Experimental results

In the laboratory, CdSe ((10-10) face, 25 g load, indenter parallel to (12-10)) shows a Knoop hardness of 66 kgf/mm².
In the laboratory, CaF2 (Fm-3m, (111) face, fluorite, along [11-2]) shows a Knoop hardness of 158 kgf/mm².
According to lab measurements, NaCl has a Knoop hardness of 16.5 kgf/mm².
According to lab measurements, SiC (CVD, 100 g load, 297 K) has a Knoop hardness of 3000 kgf/mm².
According to lab measurements, Al2O3 (corundum, 100 g load) has a Knoop hardness of 2000 kgf/mm².
According to lab measurements, As2S3 (amorphous) has a Knoop hardness of 179 kgf/mm².
According to lab measurements, Al2O3 (R-3c, ruby, ruby, 0.05 wt% Cr, 293 K) has a Knoop hardness of 2000 kgf/mm².
According to lab measurements, Y2O3 (ceramic, cubic) has a Knoop hardness of 800 kgf/mm².
In the laboratory, Cd (load 500 g and over) shows a Knoop hardness of 35 kgf/mm².
According to lab measurements, SiO2 (quartz, 500 g load) has a Knoop hardness of 741 kgf/mm².
According to lab measurements, AlSb (F-43m, zincblende, 300 K) has a Knoop hardness of 413 kgf/mm².
In the laboratory, Mo (100 g load, mechanically polished) shows a Knoop hardness of 281 kgf/mm².
According to lab measurements, Cr (Im-3m, (001) face, bcc, along [110]) has a Knoop hardness of 108 kgf/mm².
In the laboratory, ZrB2 (160 g load) shows a Knoop hardness of 2000 kgf/mm².
According to lab measurements, MgF2 (ceramic, tetragonal) has a Knoop hardness of 570 kgf/mm².
According to lab measurements, ZrO2 has a Knoop hardness of 1200 kgf/mm².